In the laboratory, Ta (polycrystal, degassed) shows a Vickers hardness of 38 kgf/mm².

In the laboratory, Au (fcc, annealed) shows a Vickers hardness of 30 kgf/mm².

In the laboratory, ZrO2 shows a Vickers hardness of 1150 kgf/mm².

According to lab measurements, C (amorphous, vitreous (glassy) carbon, as carbonized, density 1.54 g/cm3 with closed nanopores, 298 K) has a Vickers hardness of 340 kgf/mm².

In the laboratory, WC shows a Vickers hardness of 2180 kgf/mm².

In the laboratory, Pt (film, as electroplated from aqueous hexahydroxyplatinate bath) shows a Vickers hardness of 120 kgf/mm².

In the laboratory, CrN (film, ion-plated coating, 2-8 um thick) shows a Vickers hardness of 2400 kgf/mm².

In the laboratory, B4C (approximate) shows a Vickers hardness of 3700 kgf/mm².

In the laboratory, Ti5Si3 shows a Vickers hardness of 1500 kgf/mm².

In the laboratory, Ni3S2 (20 g load) shows a Vickers hardness of 286 kgf/mm².

According to lab measurements, TiC (film, 50 g load, C/Ti ratio 0.8-0.95) has a Vickers hardness of 2780 kgf/mm².

According to lab measurements, Pd (Fm-3m, fcc, 99.99% pure, vacuum annealed 3 h at 1570 K, 293 K) has a Vickers hardness of 47 kgf/mm².

In the laboratory, BN (P63/mmc, hexagonal, BN type) shows a Vickers hardness of 230 kgf/mm².

In the laboratory, Mg (polycrystal, microhardness, hot extruded at 350 C, 99.5% purity) shows a Vickers hardness of 40 kgf/mm².

In the laboratory, Cu1.1Fe1.2S2 (Pn-3m, putoranite, 50 g load) shows a Vickers hardness of 263 kgf/mm².

According to lab measurements, Ni0.75W0.25 (polycrystal, nanocrystalline electrodeposit, 12 nm grains, annealed 873 K for 24 h in vacuum) has a Vickers hardness of 1450 kgf/mm².

In the laboratory, TiC (HV1, mean value) shows a Vickers hardness of 3500 kgf/mm².

According to lab measurements, WC has a Vickers hardness of 2200 kgf/mm².

In the laboratory, Pt (film, electroplated from aqueous hexahydroxyplatinate bath, annealed at 800 C) shows a Vickers hardness of 70 kgf/mm².

According to lab measurements, CaSO4(H2O)2 (gypsum, 50 g load) has a Vickers hardness of 60 kgf/mm².

According to lab measurements, Ni78Si8B14 (amorphous, approximate value, HV 10) has a Vickers hardness of 850 kgf/mm².

According to lab measurements, ZrC (Fm-3m, cubic, NaCl-type) has a Vickers hardness of 2560 kgf/mm².

According to lab measurements, Cu6Sn5 (NiAs type, HV0.005) has a Vickers hardness of 539 kgf/mm².

In the laboratory, MoC (100 g load) shows a Vickers hardness of 1100 kgf/mm².